Measured properties

composition & method & unit cell \\
\hline
UO3 (ϑ, hexagonal) & experiment & a = 10.18 Å, c = 17.29 Å \\
NiAsS (P213, cubic) & experiment & a = 5.71 Å \\
Ca3(PO4)2 (whitlockite (β), approximate, natural mineral) & experiment & a = 10.3 Å, c = 36.9 Å \\
SrNa0.5Re0.5O3 (perovskite, pseudocubic subcell, cube root of volume per formula unit) & experiment & a = 4.07 Å \\
FeAsS (arsenopyrite) & experiment & a = 9.55 Å, b = 5.69 Å, c = 6.43 Å \\
NaTbSe2 (R-3m, α-NaFeO2 type, hexagonal axes) & experiment & a = 4.14 Å, c = 20.8 Å \\
Y1.95Tm1.05Ga5O12 (Ia-3d, garnet) & experiment & a = 12.26 Å \\
Cs & experiment & a = 6.17 Å \\
Cu2ZnSnS4 (film, tetragonal, Cu-poor, Zn-rich metal precursor) & experiment & a = 5.42 Å, c = 10.86 Å \\
LaTbPbSi2S8 (trigonal) & experiment & a = 8.95 Å, c = 26.51 Å \\
Fe2.4C (ε, hexagonal close-packed) & experiment & a = 2.75 Å \\
Ni2MnGe (tetragonal, 298 K) & experiment & a = 5.65 Å, c = 5.96 Å \\
FeCr2Se4 (monoclinic, NiAs-related) & experiment & b = 3.62 Å \\
CaPtP & experiment & a = 4.34 Å, b = 8.31 Å, c = 6.52 Å \\
Cr0.65Co0.35 (Im-3m, A2 (bcc), solubility limit) & experiment & a = 2.86 Å \\
InAs (300 K) & experiment & a = 6.06 Å \\